Researchers measured KDy2Cl7 (monoclinic) and found that its unit cell is a = 12.739 Å, b = 6.881 Å, c = 12.621 Å.
Researchers measured Ag2FeSnS4 (I-42m, hocartite, natural, some Zn on Fe site) and found that its unit cell is a = 5.74 Å, c = 10.96 Å.
When K6Mo5O10(O2)8(H2O)5 (P21/n setting, 173 K) is measured, the unit cell is a = 15.32 Å, b = 12.722 Å, c = 13.956 Å.
Researchers measured Ca(Cr0.5W0.5)O3 (perovskite, orthorhombic) and found that its unit cell is a = 5.47 Å, b = 7.7 Å, c = 5.35 Å.
Researchers measured Ca4Fe2(PO4)4(OH)2(H2O)3 (xanthoxenite) and found that its unit cell is a = 6.7 Å, b = 8.85 Å, c = 6.54 Å.
Researchers measured V48Fe12Ti30Cr10 (Im-3m, powder, bcc, nominal composition, main phase at 94 wt%, 298 K) and found that its unit cell is a = 3.038 Å.
Researchers measured Nb3Te4 (P63/m, hexagonal) and found that its unit cell is a = 10.671 Å, c = 3.647 Å.
Researchers measured YBa2Cu3O6.74 (powder, orthorhombic, 298 K) and found that its unit cell is a = 3.818 Å, b = 3.889 Å, c = 11.668 Å.
When Pb5GeO4(PO4)2 (apatite) is measured, the unit cell is a = 9.88 Å, c = 7.32 Å.
When Zr2PdH1.84 (I4/mmm, MoSi2 type) is measured, the unit cell is a = 3.348 Å, c = 11.571 Å.
When CaS (fcc, 298 K) is measured, the unit cell is a = 5.69 Å.
When PuB2 (hexagonal) is measured, the unit cell is a = 3.19 Å.
Researchers measured YbH2 (powder, orthorhombic) and found that its unit cell is a = 5.898 Å, b = 3.576 Å, c = 6.765 Å.
Researchers measured EuMn2O5 and found that its unit cell is a = 7.399 Å, b = 8.567 Å, c = 5.692 Å.
When SnS (P213, cubic) is measured, the unit cell is a = 11.603 Å.
When SmCrB4 (298 K) is measured, the unit cell is a = 5.993 Å, b = 11.61 Å, c = 3.511 Å.
When Nb0.7V0.3 (arc-melted, annealed) is measured, the unit cell is a = 3.24 Å.
When H2La2Ti3O10 (I4/mmm, powder, Sr4Ti3O10 type) is measured, the unit cell is a = 3.824 Å, c = 27.4 Å.
Researchers measured CuPd(CN)6 (I4/mmm, tetragonal) and found that its unit cell is a = 7.27 Å, c = 11.01 Å.
Researchers measured ErNa3(P3O9)2(H2O)9 (R-3c) and found that its unit cell is a = 30.99 Å, c = 12.887 Å.
When Na0.2Ba5.6Si46 (Si46 clathrate) is measured, the unit cell is a = 10.261 Å.
Researchers measured Ti0.45Cr0.55N (Fm-3m, film, NaCl type, vacuum-arc coating, 1.5 kV bias, 6.1 GPa compressive residual stress) and found that its unit cell is a = 4.224 Å.
When SmSO4 (BaSO4 type) is measured, the unit cell is a = 8.45 Å, b = 5.38 Å, c = 6.91 Å.
When HfSe2 is measured, the unit cell is a = 3.75 Å, c = 6.16 Å.
Researchers measured Ca3Mg(SiO4)2 (merwinite) and found that its unit cell is a = 13.254 Å, b = 5.293 Å, c = 9.328 Å.
When HLa2Ti2NbO10 (powder, CsCa2Nb3O10 type, anhydrous phase unstable) is measured, the unit cell is a = 3.832 Å, c = 14.52 Å.
Researchers measured Ni2MnIn (Fm-3m, Cu2MnAl type) and found that its unit cell is a = 6.07 Å.
Researchers measured PrRhO3 (orthorhombic, Pnma setting) and found that its unit cell is a = 5.74 Å, b = 7.803 Å, c = 5.417 Å.
Researchers measured Mg3Nd (β' fcc, semicoherent plate precipitates in Mg alloy) and found that its unit cell is a = 7.36 Å.
When GdH3 (hexagonal, H/M 2.9-3.0) is measured, the unit cell is c = 6.71 Å.
When Ca3Nb1.5Ga3.5O12 (Ia-3d, ceramic, garnet) is measured, the unit cell is a = 12.51 Å.
Researchers measured Ba(Ba0.5Os0.5)O3 (tetragonal perovskite) and found that its unit cell is a = 8.66 Å, c = 8.34 Å.